compound, source, refractive index
"Ca2Fe3(AsO4)3O2(H2O)3 (at 589 nm, arseniosiderite, along c)", measured, 1.792